Reported measurements

compound & method & ordered moment [μB] \\
\hline
Gd2Ti2O7 (Fd-3m, polycrystal, pyrochlore, on the ordered three quarters of Gd spins, intermediate phase, 160Gd-enriched, for Gd, 0.8 K) & experiment & 7 \\
YBa2Cu3O6.1 (tetragonal, well below Neel temperature, for Cu) & experiment & 0.55 \\
Mn0.90Pt1.10 (P4/mmm, CuAuI type, for Mn, 298 K) & experiment & 4.2 \\
Mn0.825Cu0.175 (γ (tetragonal, fct), for Mn, 4.2 K) & experiment & 1.33 \\
ErTiO3 (polycrystal, for Er, along [001], 4.2 K) & experiment & 8 \\
AlFe3 (Fe B site, ordered alloy, for Fe) & experiment & 2.18 \\
Nd2Fe13SiBH2.8 (P42/mnm, 4e site, for Fe, 2 K) & experiment & 2 \\
HoNiO3 (P21/c, monoclinic P21/n, larger-moment Ni site, charge-ordered, for Ni) & experiment & 1.4 \\
Mn2Sb0.7As0.3 (powder, Mn(I) site, antiferromagnetic state, for Mn, 298 K) & experiment & 2.3 \\
TbMn2O5 (Mn3+ site, helical order, for Mn, 1.5 K) & experiment & 3.94 \\
Ni3Co (for Co) & experiment & 1.9 \\
NiMn (P4/mmm, CuAu type, for Mn) & experiment & 4 \\
UPt3 (preliminary, for U) & experiment & 0.02 \\
MnPt3 (atomically ordered, for Mn, 77 K) & experiment & 3.6 \\
DyCo2B2C (for Dy, along [110], 1.3 K) & experiment & 5.2 \\
MnAu (body-centred tetragonal, c/a < 1, for Mn) & experiment & 4.2 \\
Cr2Al (for Cr) & experiment & 0.95 \\
TlCo2Se2 (incommensurate helical structure, moments in ab-plane, for Co) & experiment & 0.46 \\
UPt3 (small-moment order, short-ranged, possibly defect-induced, for U) & experiment & 0.02 \\
Ho (for Ho, 4.2 K) & experiment & 9.9 \\
HoVO3 (distorted perovskite, for Ho, 4.2 K) & experiment & 3 \\
Nd0.55Y0.45MnO3 (b component amplitude of spin density wave, for Mn, along b, 30 K) & experiment & 2.7 \\
ErBa2Cu3O6.53 (powder, for Er, along b) & experiment & 3.7 \\
NpNiGa5 (canted antiferromagnetic phase, zero field, for Np, 3 K) & experiment & 0.8 \\
YBa2Cu2.64Fe0.36O6.5 (powder, saturation, average over mixed Cu/Fe sites; spin glass transition below 70 K, for Cu) & experiment & 0.22 \\
Mn5Ge2 (κ, first Mn sublattice, for Mn) & experiment & 2.18 \\
TmRh4B4 (maximum ordered moment, for Tm, along [010]) & experiment & 6.6 \\
Pr2Fe17N2.9 (same value for all Fe sites, for Fe, 295 K) & experiment & 2.45 \\
PrMn2Si2 (for Mn) & experiment & 2.48 \\
Nb2Mn4O9 (approximate, for Mn) & experiment & 5 \\
Ho(Ir0.7Rh0.3)4B4 (P42/nmc, CeCo4B4 type, for Ho, along c, 1.5 K) & experiment & 9.6 \\
FePd (P4/mmm, CuAuI type, for Fe) & experiment & 2.85 \\